Measured properties

composition	unit cell (measured)
Rh3Pb2Se2 (hexagonal setting)	a = 5.8 Å, c = 13.92 Å